Laboratory data

[lab-measured] LiYb(SO4)2 (incongruent): melting point = 660 °C